Experimental results

| compound | bond length [Å], lab-measured |
|---|---|
| S (S10, for S-S) | 2.1 |
| BaCrO3 (R-3m, 27R, Cr(3)-O(4), for Cr-O) | 1.9 |
| In2Se3 (α (hR5), low temperature, tetrahedral In site, for In-Se) | 2.7 |
| NiP (NiP type (oP16), P-P pairs, for P-P) | 2.4 |
| CuFeS2 (I-42d, chalcopyrite, for Cu-S) | 2.3 |
| LiP (within helical P chains, for P-P) | 2.2 |
| WSBr4 (P21/c, shortest of several W-Br distances, for W-Br) | 2.4 |
| SiO2 (P6222, β-quartz, for Si-O) | 1.6 |